Laboratory data

According to lab measurements, Cu (conductivity, VDE conductor grade, 293 K) has a resistivity of 1.79 μΩ cm.

In the laboratory, CrO2 (P42/mnm, rutile, approximate) shows a resistivity of 200 μΩ cm.

In the laboratory, Gd (hexagonal, 300 K) shows a resistivity of 132 μΩ cm.

In the laboratory, V (bcc, recommended, pure, corrected for thermal expansion, 200 K) shows a resistivity of 12.7 μΩ cm.